Values from experiment

HoMo6S8 (polycrystal, reentrant superconductor) by measurement -> magnetic order ferromagnetic
VI3 (monolayer) by measurement -> magnetic order ferromagnetic
DyFeO3 (below the Morin temperature) by measurement -> magnetic order antiferromagnetic
YbVO3 (orthorhombic) by measurement -> magnetic order antiferromagnetic
SrRuO3 (film, tetragonal, strained epitaxial film) by measurement -> magnetic order ferromagnetic
FeOOH (akaganéite (β)) by measurement -> magnetic order antiferromagnetic
YFeO3 (Pnma, weak ferromagnetic moment) by measurement -> magnetic order antiferromagnetic
FePd1.6Pt1.4 (Pm-3m, ordered Cu3Au type, canted iron moments, below about 140 K) by measurement -> magnetic order ferrimagnetic
MnPS3 (Neel type in layer) by measurement -> magnetic order antiferromagnetic
CuFe2O4 (spinel) by measurement -> magnetic order ferrimagnetic
FeO (wustite, bulk) by measurement -> magnetic order antiferromagnetic
CsNiCl3 (P63/mmc, hexagonal) by measurement -> magnetic order antiferromagnetic
La2CuO4 (slightly oxygen-deficient, La2CuO4-δ) by measurement -> magnetic order antiferromagnetic
NpAsTe (P4/nmm, ZrSiS type) by measurement -> magnetic order ferromagnetic
MnO (rock-salt, type II, (111) ferromagnetic planes) by measurement -> magnetic order antiferromagnetic
CoUS3 by measurement -> magnetic order antiferromagnetic
LaSr2Mn2O7 (powder, n=2 Ruddlesden-Popper, A-type, moments in a-b plane) by measurement -> magnetic order antiferromagnetic
DyAl2 (Fd-3m, polycrystal, MgCu2 type, arc-melted) by measurement -> magnetic order ferromagnetic
EuFe4Sb12 (Im-3, filled skutterudite) by measurement -> magnetic order ferrimagnetic
Gd (α) by measurement -> magnetic order ferromagnetic
CsNiF3 (P63/mmc, 2H, 3-D order of ferromagnetic chains) by measurement -> magnetic order antiferromagnetic
Y3Fe4.5Co0.25Ge0.25O12 (film, garnet, 298 K) by measurement -> magnetic order ferrimagnetic
PrCuSi (P6/mmm, AlB2 type) by measurement -> magnetic order ferromagnetic
YBa2Cu3O6.1 (polycrystal, tetragonal, Cu(2) spins) by measurement -> magnetic order antiferromagnetic